Laboratory data

formula	unit cell (measured)
MnO2 (rutile)	c = 2.896 Å
Fe1.08Zn0.47Mg0.20Mn0.25(SO4)2(OH)(H2O)7 (botryogen)	a = 10.526 Å, b = 17.872 Å, c = 7.136 Å
Ni0.8Ti0.2Fe2O4 (Fd-3m, polycrystal, spinel, 298 K)	a = 8.368 Å
Cu3Sb (β, cF16)	a = 6.01 Å
Ag2BaGeS4 (tetragonal)	a = 6.828 Å
MgCd0.6Zn0.4TiO4 (Fd-3m, powder, spinel)	a = 8.595 Å
Sb2Te3 (R-3m, tetradymite type, 298 K)	a = 4.264 Å, c = 30.458 Å
Cr2GaC (P63/mmc, Cr2AlC type)	a = 2.898 Å, c = 12.651 Å
CsWF7 (cubic)	a = 5.49 Å
BaFeO2.93 (P63/mmc, hexagonal BaTiO3 type)	a = 5.672 Å, c = 13.75 Å
SrO2(H2O)8 (P4/mmm, tetragonal)	a = 6.32 Å, c = 5.56 Å
W (powder, bcc, ball milled 20 h with Co)	a = 3.165 Å